Experimental results

In the laboratory, PbCl2 (at 546.1 nm, middle principal value) shows a refractive index of 2.2172.